The band gap in CdS (wurtzite) amounts to 2.42 eV. The band gap in cadmium bromide amounts to approximately 4.5 eV.